Nb₄AlC₃ is metallic, so its band gap is 0 eV. Niobium tin carbide is a metal, with no band gap. Copper niobate is a semiconductor with a band gap of about 1.9 eV. GeNb₂ is metallic, so its band gap is 0 eV.